Reported measurements

formula	activation energy of diffusion (lab-measured) [eV]
SiO2 (amorphous, film, thermally grown film, Na+ drift, trapping excluded, for Na, 313 to 373 K)	0.7
Si (for Ga)	3.89
Ti (dilute, for Mo, 1173 to 1523 K)	1.86
Si (substitutional, for Ge)	4.97
Zn (P63/mmc, hcp, for Zn)	0.97424
CdTe (under Te vapour pressure, for In, 928 to 973 K)	1.34
Si (intrinsic, neutral-vacancy component, for P)	3.66
GaAs (5 s anneals, for Si, 873 to 1273 K)	2.45
NiO (lattice diffusion, for O)	5.6
Pt (self-diffusion, for Pt)	2.9574
KAlSi3O8 (microcline, for K, 873 to 1073 K)	3.04
Cu (self-diffusion, accepted value, for Cu)	2.05
CdTe (for Ag)	0.64
W (single-mechanism slope from data at two temperatures, for W, 1705 to 2500 K)	5.82
Si (interstitial solute, for H)	0.56
Al2O3 (self-diffusion, above 1600 C, for O)	6.5914